Experimental results

Experiment gives PbF2 (alpha, 298.15 K) a standard entropy of 112.97 J/(mol K).
Experiments find that ThO2 (Fm-3m, fluorite, 298 K) has a standard entropy of 65.23 J/(mol K).
Experiments find that Te (trigonal, 298 K) has a standard entropy of 49.7 J/(mol K).
Experiments find that Sb4O6 (cubic, 298 K) has a standard entropy of 220.9 J/(mol K).
Experiments find that CoAl2O4 (298 K) has a standard entropy of 99.6 J/(mol K).
Experiments find that Ba (298.15 K) has a standard entropy of 62.4 J/(mol K).
Experiment gives CdI2 (hexagonal, 298 K) a standard entropy of 161.1 J/(mol K).
Experiments find that TlF (rhomb, 298 K) has a standard entropy of 95.7 J/(mol K).
Experiment gives NaAlSi2O6 (jadeite, 298.15 K) a standard entropy of 132 J/(mol K).
Experiments find that Li2SO4 (P21/c, α, monoclinic, 298.15 K) has a standard entropy of 113.95 J/(mol K).
Experiment gives Mn2SiO4 (tephroite, 298 K) a standard entropy of 156.4 J/(mol K).
Experiments find that SnI2 (298 K) has a standard entropy of 167.8 J/(mol K).
Experiments find that Ti (298 K) has a standard entropy of 31 J/(mol K).
Experiments find that KFe3AlSi3O10(OH)2 (annite, 298 K) has a standard entropy of 414 J/(mol K).
Experiments find that Mg48Si34O85(OH)62 (antigorite, 298 K) has a standard entropy of 3598.5 J/(mol K).
Experiments find that MnWO4 (298 K) has a standard entropy of 133 J/(mol K).